What is the band gap of LuCo3B2? It has none, as it is a metal. Tantalum diboride is a metal (E_g = 0 eV).